Values from experiment

According to lab measurements, ZnO (powder, 2p1/2, for Zn) has a core-level binding energy of 1044 eV.